Reported measurements

According to lab measurements, LiH (Fm-3m, rock-salt, deuteride, 6LiD isotopic composition, 298 K) has a unit cell of a = 4.071 Å.
In the laboratory, Cu2FeSnS4 (tetragonal) shows a unit cell of a = 5.449 Å, c = 10.757 Å.